formula, source, refractive index
"CeAl3(PO4)2(OH)6 (R-3m, at 589 nm, florencite, along c)", experimental, 1.705
"LiB3O5 (at 1060 nm, greatest principal value, 298 K)", experimental, 1.6052
"C (polycrystal, diamond, CVD)", experimental, 2.41
"ZnSe (polycrystal, at 540 nm, CVD)", experimental, 2.6754
"Ba(UO2)2(PO4)2(H2O)10 (P4/nnc, at 589 nm, uranocircite II, greatest principal value)", experimental, 1.588
"K (film, at 404.7 nm, evaporated)", experimental, 0.12
"PbO (at 589 nm, lithargite (biaxial), middle principal value)", experimental, 2.61
"Mg6Mn2(CO3)(OH)16(H2O)4 (at 589 nm, desautelsite, in the basal plane)", experimental, 1.569
"CeO2 (Fm-3m, fluorite, visible)", experimental, 2.1
"(UO3)6(SO3)(H2O)16 (at 589 nm, uranopilite, middle principal value)", experimental, 1.623
"Zn(N(CN)2)2 (at 589 nm, middle principal value)", experimental, 1.698
"BN (at 1.22364e+06 nm, at 245 GHz)", experimental, 2.0727
(NH4)2HPO4, experimental, 1.53
"TiO2 (P42/mnm, at 486 nm, rutile)", experimental, 2.718
"Ag (film, at 500 nm)", experimental, 0.05
"Cs2Fe(SO4)2(H2O)6 (at 656 nm, least principal value)", experimental, 1.498